compound & method & unit cell \\
\hline
La2S3 (α) & experiment & a = 7.584 Å \\
Sn16.8Zn7.2P22Br8 (Pm-3n, clathrate type-I) & experiment & a = 10.725 Å \\
Ba2NdRuO6 (perovskite, pseudo-cubic simple perovskite subcell) & experiment & a = 4.235 Å \\
Be3P2 (Ia-3, D5_3 (bixbyite type)) & experiment & a = 10.17 Å \\
Li2O (Fm-3m, fluorite) & experiment & a = 4.613 Å \\
Ga2O3 (α) & experiment & a = 4.98 Å, c = 13.43 Å \\
RuSbS (arsenopyrite type, 298 K) & experiment & a = 6.183 Å \\
GdFe10.8W1.2 (I4/mmm, ThMn12 type) & experiment & a = 8.54 Å, c = 4.773 Å \\
Li0.5Mn0.5Ga2O4 (spinel-type, cubic) & experiment & a = 8.273 Å \\
Ca5(PO4)3(OH) (hydroxyapatite) & experiment & a = 9.41 Å, c = 6.88 Å \\
NiS2 (Pa-3, pyrite) & experiment & a = 5.676 Å \\
S (face-centred orthorhombic) & experiment & b = 12.94 Å \\